HoCo12B6 (R-3m, at 10 T, 17 K) by measurement -> saturation moment per atom 0.19 μB
CoFe (Pm-3m, CsCl type (B2), atomically ordered) by measurement -> saturation moment per atom 2.4 μB
Co2MnGe (Fm-3m, L2_1) by measurement -> saturation moment per atom 1.2 μB
UGa2 by measurement -> saturation moment per atom 0.7 μB
BiMnO3 (film, strained epitaxial film on SrTiO3, in-plane field, 5 K) by measurement -> saturation moment per atom 0.5 μB
Fe0.841Si0.159 by measurement -> saturation moment per atom 1.7 μB
Mn3.66Cr0.34N0.915 (powder, perovskite type) by measurement -> saturation moment per atom 0.18 μB
Ba2Co2Fe12O22 (Y-type hexaferrite, 0 K) by measurement -> saturation moment per atom 0.26 μB
Y2Fe14B (at 35 T, 4.2 K) by measurement -> saturation moment per atom 1.9 μB
Ba2Zn2Fe28O46 (X-type hexaferrite) by measurement -> saturation moment per atom 0.65 μB
Mn4N (0 K) by measurement -> saturation moment per atom 0.19 μB
DyAl2 (Fd-3m, MgCu2 type (C15), 0 K) by measurement -> saturation moment per atom 2.9 μB
Li0.5Fe2.25Ga0.25O4 (quenched from 1200 °C, 78 K) by measurement -> saturation moment per atom 0.44 μB
Co2NbGa (Fm-3m, L2_1) by measurement -> saturation moment per atom 0.35 μB
EuO (cubic, low temperature) by measurement -> saturation moment per atom 3.5 μB
Mg1.5FeTi0.5O4 (Fd-3m, polycrystal, spinel, slowly cooled from 1200 C) by measurement -> saturation moment per atom 0.086 μB